When Bi2WO6 is measured, the ferroelectric Curie temperature is 1220 K.
Researchers measured Ca9Y(VO4)7 (whitlockite-type) and found that its ferroelectric Curie temperature is 1213 K.
Researchers measured PbMg0.23Nb0.46Ti0.31O3 (approximate, transition to cubic phase on heating, unpoled) and found that its ferroelectric Curie temperature is 410 K.
Researchers measured CuFe0.98Al0.02O2 (onset of spontaneous polarisation at zero magnetic field, approximate) and found that its ferroelectric Curie temperature is 7 K.